Laboratory data

Q: What unit cell has been measured for Ni3Sn4 (D7a, monoclinic)?
A: a = 12.2 Å, b = 4.06 Å, c = 5.22 Å.

Task: give the experimental result for AsNaZn (F-43m, MgAgAs type).
Answer: unit cell a = 5.912 Å

Q: What unit cell has been measured for PrCdIn (P63/mmc, CaIn2 type)?
A: a = 4.907 Å, c = 7.609 Å.

Task: give the experimental result for ErNiIn (P-62m, Fe2P type).
Answer: unit cell a = 7.441 Å, c = 3.723 Å

Task: give the experimental result for SrRuO3 (orthorhombic perovskite, orthorhombic cell).
Answer: unit cell a = 5.53 Å, b = 5.57 Å, c = 7.847 Å

Task: give the experimental result for Ir (Fm-3m, fcc).
Answer: unit cell a = 3.833 Å

Q: What unit cell has been measured for ZnLa (Pm-3m, CsCl type)?
A: a = 3.758 Å.

Q: What unit cell has been measured for Nb3Sn (Pm-3n, beta-W type, 75.1 at.% Nb)?
A: a = 5.29 Å.